Values from experiment

Experiments find that Cu2MnSiS4 (incongruent) has a melting point of 1020 °C.
Experiment gives Al2O3 (ruby, Cr-doped laser crystal) a melting point of 2040 °C.
Experiment gives NiO (Fm-3m, rock-salt) a melting point of 1990 °C.
Experiment gives Na4V2O7 a melting point of 640 °C.
Experiments find that CsCl has a melting point of 636 °C.
Experiment gives In a melting point of 155 °C.
Experiments find that CaCl2(H2O)6 (hydrate loses water, 6 to 2) has a melting point of 29.5 °C.
Experiment gives CaF2 (Fm-3m, fluorite) a melting point of 1392 °C.
Experiment gives Na2S2O3(H2O)5 a melting point of 48 °C.
Experiments find that K2Mo3O10 (anhydrous salt) has a melting point of 571 °C.
Experiment gives PbS a melting point of 1077 °C.
Experiments find that Bi2Te3 has a melting point of 585.5 °C.